Experimental results

composition & method & density [g/cm³] \\
\hline
Ag2SO4 & experiment & 5.5 \\
FeS2 (Pa-3, pyrite, given as specific gravity) & experiment & 5 \\
Ca3Si3O9 (P-1, wollastonite-Tc, calculated from X-ray cell) & experiment & 2.916 \\
CaCO3 (calcite (Iceland spar)) & experiment & 2.75 \\
P4O10 (O-form, orthorhombic) & experiment & 2.72 \\
Nb (cubic, 300 K) & experiment & 8.578 \\
C (pyrolytic graphite, 298 K) & experiment & 2.2 \\
KTeF5 (Pbcm) & experiment & 3.57 \\
NaNO3 (soda niter) & experiment & 2.25 \\
Cu0.9769Mn0.0231 (290 K) & experiment & 8.8792 \\
SiO2 (high quartz, theoretical density, high-temperature phase) & experiment & 2.52 \\
Ag (printed as specific gravity) & experiment & 10.49 \\
CdI2 & experiment & 5.64 \\
TaN & experiment & 14 \\
B4C (rhombohedral) & experiment & 2.52 \\
BaReH9 & experiment & 4.86 \\
As8S9 (P2/c, alacranite, directly measured) & experiment & 3.43 \\
I (specific gravity, water at 0 C = 1) & experiment & 4.95 \\
AgF2 (293 K) & experiment & 5.942 \\
MnEr2S4 (orthorhombic) & experiment & 5.8 \\
MnSnF6(H2O)6 (R-3) & experiment & 2.306 \\
NiSe (mäkinenite (γ)) & experiment & 7.22 \\
HAu(NO3)4(H2O)3 (288 to 298 K) & experiment & 2.84 \\
Mg2SiO4 (Pnma, forsterite) & experiment & 3.27 \\
B (amorphous, relative density) & experiment & 2.3 \\
CaSO4 (intermediate modification between soluble and natural anhydrite) & experiment & 2.85 \\
ZnMn3O7(H2O)3 (P-1, chalcophanite, X-ray density from cell) & experiment & 3.827 \\
SmB66 (cubic, theoretical density from lattice) & experiment & 2.66 \\
CaPdF6 (R-3, LiSbF6 type) & experiment & 3.8 \\
BaSO4 (barytes, specific gravity) & experiment & 4.5 \\
Mn2SiO4 (300 K) & experiment & 4.129 \\
Nb2O3(SO4)2 & experiment & 3.148 \\